[experimental] Al(UO2)3(PO4)2O(OH)(H2O)7 (P21/c, at 589 nm, upalite, middle principal value): refractive index = 1.666
[experimental] CaHAsO4(H2O)2 (at 589 nm, pharmacolite, single listed value): refractive index = 1.589
[experimental] CaFeSi2O6 (C2/c, at 535 nm, hedenbergite, natural crystal from Tunaberg, greatest principal value): refractive index = 1.7573
[experimental] Ca5Si6O17(H2O)5 (C2221, at 589 nm, tobermorite, greatest principal value): refractive index = 1.575
[experimental] LiNbO3 (R3c, at 120 to 150 GHz, in the basal plane): refractive index = 7.2
[experimental] (NH4)H2PO4 (at 633 nm, along c): refractive index = 1.4773
[experimental] FeSiO3 (at 589 nm, orthoferrosilite (orthorhombic), greatest principal value): refractive index = 1.788
[experimental] Ta (at 1600 nm, bulk): refractive index = 2
[experimental] PbSe (at 5000 nm): refractive index = 4.6
[experimental] BaTiO3 (P4mm, at 550 nm, tetragonal, along c): refractive index = 2.399
[experimental] Pb0.91La0.09(Zr0.65Ti0.35)0.9775O3 (ceramic, at 633 nm): refractive index = 2.5
[experimental] Mn4Mg(AsO4)2(OH)4(H2O)4 (at 589 nm, akrochordite, greatest principal value): refractive index = 1.683
[experimental] CuCN (at 589 nm, orthorhombic, least principal value): refractive index = 1.73
[experimental] CoSeO3(H2O)2 (P21/c, at 589 nm, cobaltomenite, least principal value): refractive index = 1.681
[experimental] Pb5(AsO4)3Cl (mimetite, greatest principal value): refractive index = 2.135
[experimental] MgHPO4(H2O)7 (at 589 nm, phosphorroesslerite, middle principal value): refractive index = 1.485
[experimental] Ba2NaNb5O15 (at 457.9 nm, least principal value, 293 K): refractive index = 2.293
[experimental] LiBaF3 (at 632.8 nm): refractive index = 1.544
[experimental] Na2Si2Al2O8(H2O) (at 589 nm, least principal value): refractive index = 1.503
[experimental] Ca2B5SiO9(OH)5 (at 589 nm, howlite): refractive index = 1.598
[experimental] V2O4(SO3)3(H2O)16 (at 589 nm, minasragrite, least principal value): refractive index = 1.518
[experimental] KNbO3 (at 632.8 nm, orthorhombic mm2, middle principal value): refractive index = 2.279
[experimental] (NPCl2)5 (least principal value): refractive index = 1.629
[experimental] NbSi2 (P6222, at 206.6 nm, C40, in the basal plane): refractive index = 1.4